Measured properties

composition, source, monoclinic angle β [°]
Tl2Te3 (monoclinic), measured, 133.16
"AlBeSiO4(OH) (euclase, 298 K)", measured, 100.25